Experimental results

As measured, Fe (Fm-3m, γ, fcc, for Pt) is found to have a diffusion prefactor D0 of 2.7 cm²/s. As measured, Fe (γ, for N) is found to have a diffusion prefactor D0 of 0.1 cm²/s. W (3He, interstitial diffusion, for He, 90 to 110 K) was studied experimentally, and its diffusion prefactor D0 equals 0.0054 cm²/s. As measured, Cu3Sn (ε, tracer, bulk, for Cu) is found to have a diffusion prefactor D0 of 0.00018 cm²/s. As measured, Ag0.958Sn0.042 (for Ag, 973 to 1103 K) is found to have a diffusion prefactor D0 of 0.225 cm²/s. Na (for Na, 273 to 367 K) was studied experimentally, and its diffusion prefactor D0 equals 0.242 cm²/s. NbC (for C, 2173 to 2573 K) was studied experimentally, and its diffusion prefactor D0 equals 1.2 cm²/s. AgBr (Cd2+ impurity, saturation value at 2-4 mol% Cd, approximate fit, for Cd, 473 to 673 K) was studied experimentally, and its diffusion prefactor D0 equals 0.21 cm²/s. Zr (for Mo, 1173 to 1473 K) was studied experimentally, and its diffusion prefactor D0 equals 0.0363 cm²/s. CaCO3 (R-3c, calcite, lattice diffusion, 99.5% CaCO3 with 0.5% MgCO3, for CO2, 963 to 1123 K) was studied experimentally, and its diffusion prefactor D0 equals 0.00045 cm²/s. As measured, SiO2 (quartz, for K, along c, 573 to 773 K) is found to have a diffusion prefactor D0 of 0.18 cm²/s. U (α, for H, 663 to 903 K) was studied experimentally, and its diffusion prefactor D0 equals 0.0195 cm²/s. Cr0.0913Fe0.9087 (polycrystal, γ, for Fe, 1173 to 1313 K) was studied experimentally, and its diffusion prefactor D0 equals 0.12 cm²/s. As measured, SiO2 (amorphous, vitreous silica, for He, 573 to 1307 K) is found to have a diffusion prefactor D0 of 0.00074 cm²/s. As measured, HfC (for Hf) is found to have a diffusion prefactor D0 of 1.48e+08 cm²/s. As measured, Re (P63/mmc, hcp, for N) is found to have a diffusion prefactor D0 of 0.14 cm²/s. Nb (interstitial impurity, for O) was studied experimentally, and its diffusion prefactor D0 equals 0.021 cm²/s. As measured, Ni52.0Al48.0 (Pm-3m, B2, for In) is found to have a diffusion prefactor D0 of 9.8 cm²/s. Si (interstitial solute, for K) was studied experimentally, and its diffusion prefactor D0 equals 0.0011 cm²/s. As measured, Fe (Im-3m, α, approximate value, for C) is found to have a diffusion prefactor D0 of 0.02 cm²/s. Na (second of two exponential terms, for Na, 195 to 371 K) was studied experimentally, and its diffusion prefactor D0 equals 0.72 cm²/s. Co0.81Fe0.15Ti0.04 (for Co) was studied experimentally, and its diffusion prefactor D0 equals 0.008 cm²/s. As measured, Nb (for O, 423 to 623 K) is found to have a diffusion prefactor D0 of 0.0147 cm²/s. Ti (P63/mmc, α, for H) was studied experimentally, and its diffusion prefactor D0 equals 0.018 cm²/s. As measured, Ti3Al (P63/mmc, D0_19, for Ni) is found to have a diffusion prefactor D0 of 0.18 cm²/s. As measured, Ag (for Ag) is found to have a diffusion prefactor D0 of 0.3 cm²/s. Pb0.802In0.198 (for Pb) was studied experimentally, and its diffusion prefactor D0 equals 0.0064 cm²/s. Fe0.8Mn0.2 (chemical interdiffusion coefficient, for Mn, 1123 to 1573 K) was studied experimentally, and its diffusion prefactor D0 equals 0.163 cm²/s. As measured, Fe (α, volume diffusion, for C, 623 to 1073 K) is found to have a diffusion prefactor D0 of 0.0062 cm²/s. CdTe (Te saturation, for In, 773 to 1073 K) was studied experimentally, and its diffusion prefactor D0 equals 0.000322 cm²/s. As measured, Gd (polycrystal, β, for Gd, 1549 to 1581 K) is found to have a diffusion prefactor D0 of 0.01 cm²/s. Fe (fcc, for Ni) was studied experimentally, and its diffusion prefactor D0 equals 0.77 cm²/s.